{"formula": "SiO2 (amorphous, Type II, flame-fused quartz)", "source": "lab-measured", "Poisson's ratio": 0.17}
{"formula": "Fe2O3 (R-3c, hematite)", "source": "lab-measured", "Poisson's ratio": 0.28}
{"formula": "Cu (polycrystal, high purity, annealed)", "source": "lab-measured", "Poisson's ratio": 0.36}
{"formula": "SiC (sample density 3100 kg/m3, 293 K)", "source": "lab-measured", "Poisson's ratio": 0.14}
{"formula": "Si3N4 (hexagonal)", "source": "lab-measured", "Poisson's ratio": 0.22}
{"formula": "V (isotropic)", "source": "lab-measured", "Poisson's ratio": 0.365}
{"formula": "Be (polycrystal)", "source": "lab-measured", "Poisson's ratio": 0.046}
{"formula": "Si3N4 (ceramic, HIP-sintered with Al2O3 and Y2O3 additives)", "source": "lab-measured", "Poisson's ratio": 0.28}
{"formula": "Cu (fcc, tension along [100], derived from measured elastic constants, along [100], 298 K)", "source": "lab-measured", "Poisson's ratio": 0.42}
{"formula": "MgAl2O4", "source": "lab-measured", "Poisson's ratio": 0.3}
{"formula": "W (bcc)", "source": "lab-measured", "Poisson's ratio": 0.29}
{"formula": "NaCl (Fm-3m, rock salt, Hill average of measured single-crystal constants, 300 K)", "source": "lab-measured", "Poisson's ratio": 0.256}
{"formula": "CdGeAs2", "source": "lab-measured", "Poisson's ratio": 0.32}
{"formula": "Al6Si2O13 (mullite)", "source": "lab-measured", "Poisson's ratio": 0.27}
{"formula": "Cu (polycrystal)", "source": "lab-measured", "Poisson's ratio": 0.345}
{"formula": "Al2O3 (ceramic, 99.9% purity, density 3.92 g/cm3)", "source": "lab-measured", "Poisson's ratio": 0.22}
{"formula": "Nb (298 K)", "source": "lab-measured", "Poisson's ratio": 0.4}
{"formula": "TiB2 (ceramic, 6.0 um grain size, density 4.46 g/cm3)", "source": "lab-measured", "Poisson's ratio": 0.1}
{"formula": "CaCO3 (R-3c, calcite, Hill average of single-crystal stiffnesses, 298 K)", "source": "lab-measured", "Poisson's ratio": 0.317}
{"formula": "Mg", "source": "lab-measured", "Poisson's ratio": 0.32}
{"formula": "TiN (polycrystal, 298 K)", "source": "lab-measured", "Poisson's ratio": 0.19}
{"formula": "Tm (298 K)", "source": "lab-measured", "Poisson's ratio": 0.213}
{"formula": "Ti (commercially pure)", "source": "lab-measured", "Poisson's ratio": 0.36}
{"formula": "H2O (P63/mmc, ice Ih)", "source": "lab-measured", "Poisson's ratio": 0.33}